Task: give the experimental result for ZrB2 (hexagonal).
Answer: melting point 3200 °C

Q: What melting point has been measured for Cu(NO3)2(H2O)3 (rhombohedral)?
A: 114 °C.

Q: What melting point has been measured for LuI3 (R-3, Ce-doped, 2 mol%)?
A: 1050 °C.

Q: What melting point has been measured for GaTe (C2/m)?
A: 835 °C.